[experimental] TiO2 (I41/amd, film, anatase, near-band-edge transition, mixed rutile-anatase sputtered film, DLOS, 300 K): optical gap = 3.1 eV
[experimental] Si (amorphous, film, approximate, device-quality intrinsic PECVD film): optical gap = 1.8 eV
[experimental] SnO2 (film, doped with 1% Ru, spray pyrolysis, optical absorption): optical gap = 4.1 eV
[experimental] Se (film, hexagonal, annealed, crystallised, UV-VIS): optical gap = 1.95 eV
[experimental] Cu2ZnSiSe4 (unpolarized, absorption, 300 K): optical gap = 2.33 eV
[experimental] AgGaGeS4 (at fixed absorption level 300 cm-1, optical transmission, 300 K): optical gap = 2.83 eV
[experimental] Cu2O (film, cuprite, direct, 230 nm thick film, average of three samples, Tauc plot): optical gap = 1.97 eV
[experimental] ZnO (film, undoped, sputtered at 150 C, optical absorption): optical gap = 3.33 eV
[experimental] OsS2 (Pa-3, polycrystal, pyrite): optical gap = 2.0 eV
[experimental] CuIn0.71Al0.29Se2 (film): optical gap = 1.36 eV
[experimental] BaTiO3 (direct transition assumed, UV-vis Tauc plot): optical gap = 3.3 eV
[experimental] GeSe (indirect, E parallel to b, along b, 300 K): optical gap = 1.08 eV
[experimental] CdCr2Se4 (Fd-3m, spinel, optical absorption edge, 298 K): optical gap = 1.32 eV
[experimental] CdTe (F-43m, film, zincblende, Te/Cd/Te trilayer annealed at 623 K, traces of Cd and Te, optical absorption): optical gap = 1.48 eV
[experimental] Al0.76Ga0.24As (3.5e+17 carriers per cm³, n-type, optical absorption, 300 K): optical gap = 2.06 eV
[experimental] CuInS2 (film, chalcopyrite, nanocrystalline spin-coated film, slightly Cu-poor, UV-Vis-NIR absorption edge): optical gap = 1.5 eV